- Fe3O4 (Fd-3m, powder, spinel, isothermal, 2nd-order Birch-Murnaghan fit, K'=4 fixed, 1100 K): bulk modulus (experimental) 136 GPa